Experimental results

compound	zone-centre TO phonon (lab-measured) [cm⁻¹]
LiF	307.9
Al0.2Ga0.8N (film, A1, strained on GaN, along c)	545.3
CdS0.77Se0.23 (E1, lower of two modes, in the basal plane)	183
Ge (300 K)	303